Reported measurements

Researchers measured SiC (approximate value, abrasive grain) and found that its Vickers hardness is 2600 kgf/mm².

When Na(ClO3)0.45(BrO3)0.55 (75 g load) is measured, the Vickers hardness is 182 kgf/mm².

When Ti2ZrHf0.5VNb0.5Al (polycrystal, B2, as-cast, 298 K) is measured, the Vickers hardness is 460 kgf/mm².

When C (Fd-3m, diamond) is measured, the Vickers hardness is 10000 kgf/mm².

Researchers measured Zn and found that its Vickers hardness is 48 kgf/mm².

When WB is measured, the Vickers hardness is 3700 kgf/mm².

Researchers measured Fe2O3 (hematite, 298 K) and found that its Vickers hardness is 1030 kgf/mm².

Researchers measured ErB66 (polycrystal, 200 g load) and found that its Vickers hardness is 3640 kgf/mm².

Researchers measured KB5O8(H2O)4 (10 g load, along a) and found that its Vickers hardness is 60 kgf/mm².

Researchers measured Au (film, electroplated soft gold, 1 N load, metallographic section) and found that its Vickers hardness is 85 kgf/mm².

Researchers measured Re and found that its Vickers hardness is 200 kgf/mm².

When WC is measured, the Vickers hardness is 1700 kgf/mm².